Laboratory data

As measured, NbSe2 (4H) is found to have a unit cell of a = 3.44 Å.
Ca2Mn(AsO4)2(H2O)2 (parabrandite) was studied experimentally, and its unit cell equals a = 5.89 Å, b = 7.03 Å, c = 5.64 Å.
Be (Im-3m, bcc) was studied experimentally, and its unit cell equals a = 2.55 Å.
As measured, CuAl6(PO4)4(OH)8(H2O)4 (turquoise) is found to have a unit cell of a = 7.48 Å, b = 9.95 Å, c = 7.69 Å.
As measured, ThAs2 (P4/nmm, Fe2As type) is found to have a unit cell of a = 4.09 Å, c = 8.57 Å.
SmNi2B2C (I4/mmm, 298 K) was studied experimentally, and its unit cell equals c = 10.244 Å.
As measured, La0.667Sr0.333MnO3 (bulk, pseudocubic cell) is found to have a unit cell of a = 3.87 Å.
NaAlSi3O8 (high albite, inverted from natural low albite, Ab97.7An0.7Or1.6, C-1 cell) was studied experimentally, and its unit cell equals a = 8.149 Å, b = 12.88 Å, c = 7.106 Å.
FeOOH (lepidocrocite (γ)) was studied experimentally, and its unit cell equals a = 12.52 Å, b = 3.873 Å, c = 3.071 Å.
Nb3Au0.5Pt0.5 (Pm-3n, polycrystal, W3O type (cP8)) was studied experimentally, and its unit cell equals a = 5.181 Å.
ThC0.99 (Fm-3m, fcc, B1 (NaCl type), cooled from melt) was studied experimentally, and its unit cell equals a = 5.346 Å.
As measured, TlPbAs3S6 (edenharterite) is found to have a unit cell of c = 5.843 Å.
Ga (A11) was studied experimentally, and its unit cell equals a = 4.517 Å, b = 7.645 Å, c = 4.511 Å.
MnSi was studied experimentally, and its unit cell equals a = 4.557 Å.
As measured, NH4H2AsO4 (tetragonal, paraelectric, 293 K) is found to have a unit cell of a = 7.7 Å, c = 7.716 Å.
As measured, CdSn3Te4 (film, rock salt) is found to have a unit cell of a = 6.238 Å.
As measured, Ce (Im-3m, δ, bcc, high-temperature phase, above 726 C) is found to have a unit cell of a = 4.12 Å.
Pb3Sb(SO4)(AsO4)(OH)6(H2O)3 (mallestigite, hexagonal) was studied experimentally, and its unit cell equals a = 8.938 Å, c = 11.098 Å.
Nb2C (β, ε-Fe2N type, hexagonal, superstructure cell) was studied experimentally, and its unit cell equals a = 5.407 Å, c = 4.96 Å.
ErPdTl (P-62m, Fe2P type) was studied experimentally, and its unit cell equals a = 7.722 Å, c = 3.702 Å.
TaC0.58 (γ) was studied experimentally, and its unit cell equals a = 4.42 Å.
As measured, Na3As (P63/mmc, Na3As type) is found to have a unit cell of a = 5.09 Å, c = 8.98 Å.
NaGd(MoO4)2 (I41/a, scheelite) was studied experimentally, and its unit cell equals a = 5.235 Å.
GdFeO3 was studied experimentally, and its unit cell equals a = 5.346 Å, b = 5.616 Å, c = 7.668 Å.